Gap
- Pb2P2S6: 2.57 eV
- CrPS4 (C2): 2.0 eV
- YRu4P12: 0 eV
- BaNi2P2: 0 eV